Experimental results

By experiment, one obtains for K3BP2 (monoclinic, X-ray density) a density of 1.802 g/cm³.
Measurements on Zr (1373 K) yield a density of 6.39 g/cm³.